Values from experiment

CsDy2Fe4As4O2 (I4/mmm, 12442 type) was studied experimentally, and its unit cell equals a = 3.888 Å, c = 31.961 Å.
As measured, W (Im-3m, bcc) is found to have a unit cell of a = 3.16 Å.
C (P63/mmc, graphite, 300 K) was studied experimentally, and its unit cell equals a = 2.462 Å, c = 6.708 Å.
As measured, RbPbBi3Se6 (hexagonal, 173 K) is found to have a unit cell of a = 4.185 Å.
Pb5Sb6S14 (triclinic, I-centred cell) was studied experimentally, and its unit cell equals a = 28.37 Å, b = 4.02 Å, c = 22.04 Å.
NaDySe2 (R-3m, α-NaFeO2 type, hexagonal axes) was studied experimentally, and its unit cell equals a = 4.124 Å, c = 20.83 Å.
As measured, YOsB2 (orthorhombic LuRuB2 type) is found to have a unit cell of a = 5.905 Å, b = 5.299 Å, c = 6.391 Å.
As measured, YCo2Fe2B (P6/mmm, CeCo4B type, 298 K) is found to have a unit cell of a = 5.07 Å, c = 6.911 Å.
As measured, BaPb0.5Sb0.5O3 (perovskite, pseudocubic cell, true symmetry lower) is found to have a unit cell of a = 4.248 Å.
AlPO4(H2O)2 (metavariscite, monoclinic, axis setting with a shortest) was studied experimentally, and its unit cell equals c = 8.454 Å.
Li3.684Mn1.866Ni0.45O6.253 (R-3m, powder, M-layered, quenched; hexagonal subcell, superlattice peaks ignored) was studied experimentally, and its unit cell equals a = 2.857 Å, c = 14.289 Å.
Na2ZrSi3O9(H2O)3 (R32, hilairite) was studied experimentally, and its unit cell equals a = 10.553 Å.
As measured, NaAlSi3O8 (low albite, 300 K) is found to have a unit cell of a = 8.14 Å, b = 12.79 Å, c = 7.16 Å.
As measured, PdTi2 (I4/mmm, C11b) is found to have a unit cell of a = 3.09 Å, c = 10.04 Å.
As measured, Co0.8Ni1.2VO4 (Fd-3m, spinel) is found to have a unit cell of a = 8.359 Å.
As measured, Cs2Mo6Se6 (P63/m) is found to have a unit cell of c = 4.484 Å.